NH4NO3 (orthorhombic, 298 K) | measured | density 1.725 g/cm³
SiO2 (α-tridymite, 298 K) | measured | density 2.27 g/cm³
Zr2PbC (211 MAX phase, theoretical density from lattice parameters) | measured | density 9.2 g/cm³
Na2Fe(SO4)2(OH)(H2O)3 (Pnma, sideronatrite) | measured | density 2.28 g/cm³
Pr | measured | density 6.79 g/cm³
ZnS (293 K) | measured | density 4.02 g/cm³
Fe6Ge5Li (C2/m, monoclinic, directly measured, not X-ray density) | measured | density 7.16 g/cm³
SiC | measured | density 3.208 g/cm³
KO2 | measured | density 2.14 g/cm³
UO2SO4(H2O)3 (Pnma) | measured | density 3.84 g/cm³
Na3CaB5O10 (P-1, triclinic, calculated from X-ray cell) | measured | density 2.437 g/cm³
CaCO3 (aragonite, printed as specific gravity) | measured | density 2.94 g/cm³